Experimental results

Task: give the experimental result for Al (polycrystal, low coverage, for O2, 298 K).
Answer: heat of adsorption 525 kJ/mol

Q: What heat of adsorption has been measured for Pd ((100) face, initial isosteric heat, low coverage, approximate, for Xe)?
A: 34 kJ/mol.

Q: What heat of adsorption has been measured for Pd ((110) face, initial heat, constant to coverage 0.2, for CO)?
A: 167 kJ/mol.

Q: What heat of adsorption has been measured for Pt ((100) face, initial heat, one of two reported, surface structure not checked by LEED, for H2)?
A: 102.5 kJ/mol.

Task: give the experimental result for Ta (dissociative, zero-coverage limit, for H2).
Answer: heat of adsorption 188 kJ/mol

Task: give the experimental result for W (polycrystal, polycrystalline wire, for N2).
Answer: heat of adsorption 433 kJ/mol

Task: give the experimental result for Cr2O3 ((001) face, physisorbed state at lower temperature, for CO).
Answer: heat of adsorption 28 kJ/mol

Q: What heat of adsorption has been measured for Rh ((111) face, low coverage, for CO)?
A: 130 kJ/mol.